Laboratory data

When YCa4O(BO3)3 is measured, the piezoelectric coefficient d26 is 8 pC/N.